Measured properties

- Mg2SiO4 (Pnma, forsterite, mean of M2 octahedron, for Mg-O): bond length (measured) 2.126 Å
- PdF2 (P42/mnm, rutile, two longer bonds, for Pd-F): bond length (measured) 2.171 Å
- CoO (Fm-3m, rock-salt, for Co-O): bond length (measured) 2.13 Å
- CdS (P63mc, wurtzite, for Cd-S): bond length (measured) 2.53 Å
- UB4 (P4/mbm, UB4 type, for U-U): bond length (measured) 3.65 Å
- P (β white phosphorus, for P-P): bond length (measured) 2.209 Å
- RuAs2 (Pnnm, powder, marcasite, two of the six bonds, for Ru-As): bond length (measured) 2.448 Å
- Nb3Cl5O2 (mean, edge-bridging inner Cl, for Nb-Cl): bond length (measured) 2.414 Å